Fe3Al2Si3O12 (almandite, garnet, 296 K) was studied experimentally, and its density equals 4.312 g/cm³.

Zn was studied experimentally, and its density equals 7.05 g/cm³.